Values from experiment

composition, source, magnetic order
GdPt2 (cubic Laves), lab-measured, ferromagnetic
CrI3 (2D thin layers), lab-measured, ferromagnetic
HgCr2S4, lab-measured, antiferromagnetic
"BaCu3V2O8(OH)2 (C2/m, vesignieite, non-collinear 120 degree, q = 0)", lab-measured, antiferromagnetic
Fe3Pt (fcc ordered), lab-measured, ferromagnetic
"NdNi0.67Si1.33 (P6/mmm, AlB2 type)", lab-measured, ferromagnetic
ErRh4B4 (normal state below reentrant transition at 0.71 K on cooling), lab-measured, ferromagnetic
EuNiO3 (perovskite), lab-measured, antiferromagnetic
Cr2TeO6 (tetragonal), lab-measured, antiferromagnetic
K2Co0.70Fe0.30F4, lab-measured, antiferromagnetic
HoP, lab-measured, ferromagnetic
Na5Fe3F14 (α), lab-measured, ferrimagnetic
"BiFeO3 (canted, weak ferromagnetic moment)", lab-measured, antiferromagnetic
"Eu (bcc, helical, incommensurate with lattice)", lab-measured, antiferromagnetic
PrFe12B6 (sample not single phase), lab-measured, ferromagnetic
NiSnF6(H2O)6 (R-3), lab-measured, ferromagnetic